Experimental results

As measured, Kr (solid) is found to have a vacancy formation energy of 7.44 kJ/mol.

Pb (for Pb) was studied experimentally, and its vacancy formation energy equals 56 kJ/mol.

As measured, Al is found to have a vacancy formation energy of 63 kJ/mol.

As measured, Al (Fm-3m, fcc) is found to have a vacancy formation energy of 65 kJ/mol.

As measured, Mo is found to have a vacancy formation energy of 300 kJ/mol.

Ta was studied experimentally, and its vacancy formation energy equals 300 kJ/mol.

As measured, Au is found to have a vacancy formation energy of 94.5 kJ/mol.